## Al6Si2O13 (mullite, 0% porosity, 373 K)
Measured results
thermal conductivity: 6.07 W/(m K)